Reported measurements

compound, source, static permittivity
"CaTiO3 (ceramic, at 2450 MHz, 298 K)", experimental, 180
"Pb(Mg0.2233Nb0.4467Ti0.33)O3 (at 1 kHz, along [110], 298 K)", experimental, 3700
"Sr0.2La0.8Ti0.2Al0.8O3 (perovskite, at microwave frequency)", experimental, 27
HfSiO4 (film), experimental, 12
Ge (listed only as dielectric constant), experimental, 16
GaAs, experimental, 13
"Sr(Nd0.5Nb0.5)O3 (ceramic, microwave frequency)", experimental, 37
"Ca4.88Co0.12Ta2TiO12 (ceramic, at microwave frequency (about 4 GHz))", experimental, 36
"LiF (10^2-10^7 Hz, 353 K)", experimental, 9.1
"CaCO3 (aragonite, along b)", experimental, 9.8
"Sm2BaZnO5 (ceramic, microwave frequency)", experimental, 20
"Bi0.98Sr0.02Fe0.98Mn0.02O3 (R3c, film, rhombohedrally distorted perovskite, at 100 kHz, annealed at 550 C)", experimental, 272
"NH4H2PO4 (100 kHz to 36 GHz, along c, 294 K)", experimental, 14
GaAs (cubic), experimental, 13
NiO, experimental, 13
"LiTaO3 (R3c, in the basal plane)", experimental, 52
"Ba4.2Sm8.28Nd0.92Ti18O54 (ceramic, microwave frequency)", experimental, 83
"Pb(Mn0.3333Nb0.6667)0.06(Zr0.45Ti0.55)0.94O3 (film, tetragonal perovskite, at 1 kHz, epitaxial film on SrRuO3/Pt/MgO, along c)", experimental, 260
Pb0.905La0.095(Zr0.65Ti0.35)0.97625O3 (ceramic), experimental, 5500
"Cu3Nb2O8 (ceramic, microwave frequency, 95.0% dense)", experimental, 15
KBr (long-wave electrical value), experimental, 4.7
"SiO2 (α quartz, mechanically free, in the basal plane)", experimental, 4.6
"Ba2La4Ti5O18 (ceramic, microwave frequency)", experimental, 46
MgSO4(H2O)7 (along optical axis of greatest refractive index), experimental, 8.3